Laboratory data

Researchers measured ScF3 and found that its melting point is 1820 K. Researchers measured Nb2N (hexagonal, approximate, uncertain owing to nitrogen loss) and found that its melting point is 2590 K. Researchers measured Fe0.65Ni0.35 (Fm-3m, fcc) and found that its melting point is 1720 K. When Ne (solid) is measured, the melting point is 25 K. When K2Cr2O7 (monoclinic) is measured, the melting point is 671 K. Researchers measured H2 (solid, normal hydrogen, at triple point) and found that its melting point is 14 K. When In (I4/mmm, body-centered tetragonal) is measured, the melting point is 430 K. Researchers measured As2S3 (monoclinic) and found that its melting point is 585 K. Researchers measured WO3 (tet3) and found that its melting point is 1740 K. Researchers measured SO2 (at 1 atm) and found that its melting point is 198 K. When H2 (solid) is measured, the melting point is 14 K.